Q: What Young's modulus has been measured for Pt (polycrystal, annealed at 700 °C, 293 K)?
A: 171 GPa.

Task: give the experimental result for Sb (A7).
Answer: Young's modulus 78.5 GPa

Task: give the experimental result for Rh.
Answer: Young's modulus 378.54 GPa

Task: give the experimental result for TiAl (γ, tetragonal).
Answer: Young's modulus 175.6 GPa